| Material | Bandgap (eV) |
|---|---|
| SrZnSnSe4 | 2.14 |
| Zn2GeO4 | 4.68 |